As measured, InP (Varshni Eg at 0 K, 0 K) is found to have a band gap of 1.42 eV.
CdS (film, n-type buffer layer) was studied experimentally, and its band gap equals 2.4 eV.
AlP (F-43m, zincblende) was studied experimentally, and its band gap equals 2.41 eV.
As measured, InAs (direct, 300 K) is found to have a band gap of 0.38 eV.
Ga0.82Al0.18As (direct, Varshni fit extrapolated to 0 K, photoreflectance, 0 K) was studied experimentally, and its band gap equals 1.77 eV.
NaCl was studied experimentally, and its band gap equals 8.9 eV.
GaP was studied experimentally, and its band gap equals 2.23 eV.
HgSe (zero-gap material) was studied experimentally, and its band gap equals 0.0 eV.
As measured, AlSb (indirect, conduction minimum near X) is found to have a band gap of 1.6 eV.
As measured, BiOCl (indirect) is found to have a band gap of 3.19 eV.
As measured, I is found to have a band gap of 1.3 eV.
As measured, Cu2S (chalcosite, indirect, approximate) is found to have a band gap of 1.2 eV.
As measured, GaN (zinc blende, direct) is found to have a band gap of 3.28 eV.
CuGaSe2 (I-42d, chalcopyrite, at Gamma, 298 K) was studied experimentally, and its band gap equals 1.7 eV.
As measured, GaP (intrinsic, 300 K) is found to have a band gap of 2.25 eV.
As measured, CdSe (film, hexagonal, electrodeposited polycrystalline film, nanosphere morphology) is found to have a band gap of 1.81 eV.